Fe0.9Mn0.1PO4 (η (heterosite-like), paramagnetic doublet, for Fe, 295 K) | experimental | quadrupole splitting 1.5 mm/s